Measurements on SiC (F-43m, film, 3e+16 carriers per cm³, 3C, p-type, Al-doped, Hall) yield a hole mobility of 40 cm²/(V s). By experiment, one obtains for GaN (film, p-type, implanted with 3e14 cm-2 Be, annealed at 700 C in forming gas then 1100 C in N2, Hall, 298 K) a hole mobility of 3 cm²/(V s). By experiment, one obtains for HgI2 (tetragonal, 300 K) a hole mobility of 4 cm²/(V s). By experiment, one obtains for GaSb (bulk, approximate value, 300 K) a hole mobility of 1400 cm²/(V s). By experiment, one obtains for Cu2S (film, 1e+19 carriers per cm³, p-type degenerate, solid-state-reacted film, near-stoichiometric) a hole mobility of 5 cm²/(V s). By experiment, one obtains for TlBr (drift, 298 K) a hole mobility of 2.5 cm²/(V s). By experiment, one obtains for AlN (P63mc, wurtzite, intrinsic or unintentionally doped, 300 K) a hole mobility of 14 cm²/(V s). By experiment, one obtains for Te (295 K) a hole mobility of 530 cm²/(V s). Measurements on Si (typical bulk value, 298 K) yield a hole mobility of 500 cm²/(V s). Measurements on GaAs (4.5e+16 carriers per cm³, p-type, Cu-diffused at 750 C for 20 min, Czochralski, Hall, 300 K) yield a hole mobility of 365 cm²/(V s). By experiment, one obtains for Al0.04Ga0.96Sb (p-type, 1e17 to 1e18 cm-3, 300 K) a hole mobility of 357 cm²/(V s). Measurements on C (Fd-3m, film, diamond, B-doped, polycrystalline film, 298 K) yield a hole mobility of 50 cm²/(V s). Measurements on GaAs (F-43m, zincblende, intrinsic, drift, 300 K) yield a hole mobility of 400 cm²/(V s). By experiment, one obtains for Si (very pure, lightly doped, 298 K) a hole mobility of 500 cm²/(V s). Measurements on Sn (α, listed as (light) hole mobility, 298 K) yield a hole mobility of 2400 cm²/(V s). Measurements on GaP (very lightly doped limit, 300 K) yield a hole mobility of 150 cm²/(V s). Measurements on Pb0.78Sn0.22Te (3.5e+19 carriers per cm³, p-type, Bi-doped, 0.05 mole % in mixture, Hall, 77 K) yield a hole mobility of 1000 cm²/(V s). Measurements on Ru0.5Pd0.5Sb3 (1.2e+20 carriers per cm³, skutterudite, 298 K) yield a hole mobility of 35 cm²/(V s). Measurements on ZnSe (F-43m, zincblende, unintentionally doped) yield a hole mobility of 28 cm²/(V s). Measurements on CuGaSe2 (I-42d, chalcopyrite) yield a hole mobility of 15 cm²/(V s). By experiment, one obtains for Ga0.84Mn0.16As (co-doped with Si) a hole mobility of 2.3 cm²/(V s). By experiment, one obtains for PbTe (rock salt, 300 K) a hole mobility of 840 cm²/(V s). Measurements on InSb (low-field) yield a hole mobility of 750 cm²/(V s). Measurements on GaN (3.8e+16 carriers per cm³, p-type, Mg-doped, ammonothermal, annealed in N2 at 1100 C, 298 K) yield a hole mobility of 6 cm²/(V s).